Experimental results

According to lab measurements, NiAs2 (Pnnm, marcasite, 298 K) has a density of 7.1 g/cm³. According to lab measurements, V3Ga has a density of 6.6 g/cm³. In the laboratory, IrAsTe (pyrite type, 298 K) shows a density of 11 g/cm³. In the laboratory, Cl2 (solid, solid state) shows a density of 2 g/cm³.